Reported measurements

compound, source, activation energy of diffusion [kJ/mol]
"Ag (volume diffusion, for Ag)", lab-measured, 195
"Fe (γ (fcc), for W)", lab-measured, 262
"Zr (β, for Zr, 1373 to 1773 K)", lab-measured, 126
"(NH4)3PMo12O40 (9.20 um particles, for Rb)", lab-measured, 49